Measured properties

compound & method & magnetic order \\
\hline
SmNiO3 (perovskite, E-type) & experiment & antiferromagnetic \\
Nd2Fe13Co4 (R-3m, polycrystal, rhombohedral Th2Zn17 type) & experiment & ferromagnetic \\
Cr0.95Mo0.05 (polycrystal, incommensurate spin-density wave) & experiment & antiferromagnetic \\
FeOOH (γ, lepidocrocite) & experiment & antiferromagnetic \\
Pd30Pt20Mn50 (film) & experiment & antiferromagnetic \\
Fe2O3 (R-3c, α, canted only above 260 K) & experiment & antiferromagnetic \\
Ni2.19Mn0.81Ga (martensite, 300 K) & experiment & ferromagnetic \\
TmRh4B4 (P42/nmc, CeCo4B4 type) & experiment & antiferromagnetic \\
Fe2O3 (hematite, canted, weak net moment at room temperature) & experiment & antiferromagnetic \\
BiFeO3 (canted spin structure) & experiment & antiferromagnetic \\
CsCuCl3 (helimagnetic, incommensurate along c) & experiment & antiferromagnetic \\
Cu(NH4)2Cl4(H2O)2 & experiment & ferromagnetic \\